CePO4 (monazite, for Pb) by measurement -> activation energy of diffusion 592 kJ/mol
Cu (chemical diffusion, 2 wt% Co, for Co, 800 to 1073 K) by measurement -> activation energy of diffusion 242.8 kJ/mol
MgO (polycrystal, volume diffusion, intrinsic region, 100 ppm Ca-doped, sintered at 1250 C, for O, 1515 to 1613 K) by measurement -> activation energy of diffusion 779 kJ/mol
Te (polycrystal, for Se, 593 to 713 K) by measurement -> activation energy of diffusion 119.7 kJ/mol
Ti0.44Al0.56 (P4/mmm, γ, L1_0, Arrhenius plot curved over extended temperature range, for Ti) by measurement -> activation energy of diffusion 270 kJ/mol
Ti (Im-3m, β, apparent value from coarsening in Ti-5Sn-3Y alloy, for Y, 1173 to 1273 K) by measurement -> activation energy of diffusion 247 kJ/mol
Ni (polycrystal, for Cu, 1323 to 1633 K) by measurement -> activation energy of diffusion 258.3 kJ/mol
Fe (γ, chemical diffusion, 0-0.7 at% Ti, for Ti, 1348 to 1498 K) by measurement -> activation energy of diffusion 251.4 kJ/mol
Ti (for Mn, 1173 to 1873 K) by measurement -> activation energy of diffusion 141.1 kJ/mol
Nb0.31Ti0.69 (polycrystal, for Nb, 1323 to 2073 K) by measurement -> activation energy of diffusion 209.3 kJ/mol
Fe0.887Ni0.113 (for Fe, 1273 to 1473 K) by measurement -> activation energy of diffusion 278.8 kJ/mol
Ta (Im-3m, bcc, for Ta) by measurement -> activation energy of diffusion 413.3 kJ/mol
Mo (low-energy term of two-exponential fit, for Mo, 1363 to 2723 K) by measurement -> activation energy of diffusion 437.5 kJ/mol
Cd3Mg (disordered, for Cd, 368 to 473 K) by measurement -> activation energy of diffusion 69.9 kJ/mol
Sn (for Ag, along [100], 400 to 510 K) by measurement -> activation energy of diffusion 77 kJ/mol
Ti (for V, 1173 to 1818 K) by measurement -> activation energy of diffusion 134.8 kJ/mol